Reported measurements

InSb (F-43m, zincblende, 0 K) was studied experimentally, and its Debye temperature equals 200 K. Fe (approximate high-temperature limit, calorimetric) was studied experimentally, and its Debye temperature equals 467 K.